Band gap
- ZrRuSi: 0 eV
- B₄Ru₄Sc: 0 eV